{"formula": "Pt (calorimetric)", "source": "measured", "Debye temperature [K]": 233}
{"formula": "PbSe (Fm-3m, cubic, 200 K)", "source": "measured", "Debye temperature [K]": 138}
{"formula": "Au (from liquid-helium-range heat capacity, calorimetric)", "source": "measured", "Debye temperature [K]": 165}
{"formula": "Zr40Cu60 (amorphous, calorimetric)", "source": "measured", "Debye temperature [K]": 230}
{"formula": "Tl (fit at T near theta/2, calorimetric)", "source": "measured", "Debye temperature [K]": 90}
{"formula": "SnTe (80 K)", "source": "measured", "Debye temperature [K]": 210}
{"formula": "K4Co7O14 (calorimetric)", "source": "measured", "Debye temperature [K]": 404}
{"formula": "Zr (hexagonal, mean value)", "source": "measured", "Debye temperature [K]": 250}